Researchers measured NaMnF4 (monoclinic, 298 K) and found that its monoclinic angle β is 108 °.
When Ag4HgGe2S7 (monoclinic) is measured, the monoclinic angle β is 93 °.